According to lab measurements, LiCrS2 has a Néel temperature of 55 K.
According to lab measurements, KCoF3 has a Néel temperature of 125 K.
According to lab measurements, Pr1.92Ce0.08CuO4 (as-grown) has a Néel temperature of 170 K.
According to lab measurements, KCuF3 (first of two KCuF3 forms listed) has a Néel temperature of 39 K.
In the laboratory, Rb2Fe2O(AsO4)2 shows a Néel temperature of 25 K.
According to lab measurements, USnNi (F-43m, MgAgAs type) has a Néel temperature of 40 K.
According to lab measurements, SmFeAsO0.91F0.09 (polycrystal, spin-density-wave transition, approximate, nominal composition) has a Néel temperature of 120 K.
According to lab measurements, DyRhIn5 has a Néel temperature of 28.1 K.